Task: give the experimental result for AgBr (donor E', thermal activation energy, chalcogenide ion presumed on halide site, for O).
Answer: defect level below the conduction band 0.115 eV

Task: give the experimental result for Si (acceptor (uncertain), for CoHx complex).
Answer: defect level below the conduction band 0.07 eV

Q: What defect level below the conduction band has been measured for SiC (P63mc, 6H, donor, for N, 100 to 1000 K)?
A: 0.08 eV.

Task: give the experimental result for Si (acceptor, 0/- transition, interstitial boron, negative-U, for B interstitial).
Answer: defect level below the conduction band 0.35 eV

Q: What defect level below the conduction band has been measured for Si (for vacancy-oxygen complex (VO))?
A: 0.18 eV.

Q: What defect level below the conduction band has been measured for GaP (deep donor, P site, for O)?
A: 0.89 eV.

Task: give the experimental result for SiC (P63mc, film, 4H, single acceptor (-/0), Z1, hexagonal site, under illumination, n-type, for C vacancy).
Answer: defect level below the conduction band 0.52 eV

Q: What defect level below the conduction band has been measured for GaAs (deep acceptor, for Cr)?
A: 0.56 eV.

Q: What defect level below the conduction band has been measured for Ge (acceptor, third level of substitutional Cu, for Cu)?
A: 0.26 eV.

Q: What defect level below the conduction band has been measured for C (Fd-3m, diamond, donor, substitutional nitrogen, for N)?
A: 1.7 eV.

Task: give the experimental result for Si (acceptor, -/0, for Pd).
Answer: defect level below the conduction band 0.23 eV

Task: give the experimental result for Ge (double acceptor, doubly charged A2-, for Co).
Answer: defect level below the conduction band 0.31 eV

Q: What defect level below the conduction band has been measured for Si (donor, for Mn4 cluster)?
A: 0.28 eV.

Task: give the experimental result for Si (donor, E-center, after irradiation, for As-vacancy pair).
Answer: defect level below the conduction band 0.47 eV

Task: give the experimental result for FeSi2 (Cmce, film, β, acceptor, epitaxial on Si(111), molecular beam epitaxy, for Si vacancy, 77 K).
Answer: defect level below the conduction band 0.895 eV

Task: give the experimental result for Ge (donor or acceptor, for Au).
Answer: defect level below the conduction band 0.2 eV

Task: give the experimental result for Si (double acceptor level, optical threshold, for Zn, 80 K).
Answer: defect level below the conduction band 0.52 eV

Task: give the experimental result for GaAs (shallow donor, low concentration, for C).
Answer: defect level below the conduction band 0.006 eV

Q: What defect level below the conduction band has been measured for Si (irradiation-induced defect, for divacancy)?
A: 0.21 eV.

Task: give the experimental result for Si (for N).
Answer: defect level below the conduction band 0.28 eV

Task: give the experimental result for NaCl (donor, thermal dissociation energy W from exp(-W/2kT), additively coloured crystal, for F centre).
Answer: defect level below the conduction band 1.9 eV

Task: give the experimental result for Ge (donor, substitutional, for Sb).
Answer: defect level below the conduction band 0.01 eV

Task: give the experimental result for GaAs (donor, for Ge, 4 K).
Answer: defect level below the conduction band 0.0061 eV

Task: give the experimental result for GaN (acceptor, Ga site, trap E3, DLTS activation energy, for Fe).
Answer: defect level below the conduction band 0.58 eV

Task: give the experimental result for SiC (P63mc, 6H, deep level, single donor (+|0), earlier assigned as acceptor (0|-), for W).
Answer: defect level below the conduction band 1.16 eV

Task: give the experimental result for Si (donor, interstitial, for Re).
Answer: defect level below the conduction band 0.35 eV

Q: What defect level below the conduction band has been measured for Ge (donor, ionization energy, for Sb)?
A: 0.0096 eV.

Q: What defect level below the conduction band has been measured for Si (acceptor, approximate, irradiation-induced, for vacancy-phosphorus complex (E center))?
A: 0.4 eV.

Task: give the experimental result for SiC (P63mc, film, 4H, single acceptor (-/0), Z2, cubic site, under illumination, n-type, for C vacancy).
Answer: defect level below the conduction band 0.45 eV

Q: What defect level below the conduction band has been measured for C (Fd-3m, diamond, for P)?
A: 0.6 eV.

Task: give the experimental result for InP (Fe2+ one-electron trap state, cation site, thermal activation energy, for Fe).
Answer: defect level below the conduction band 0.63 eV

Q: What defect level below the conduction band has been measured for HfO2 (neutral vacancy, approximate value, for O vacancy)?
A: 1.2 eV.